E_g(KH3(SeO3)2) = 4.88 eV.

K2EuGeSe5 has a 1.84 eV band gap.

The valence and conduction bands of KBiFe2O5 are separated by 1.6 eV.

It takes 3.34 eV to lift an electron across the band gap of K10Zn4Ge4S17.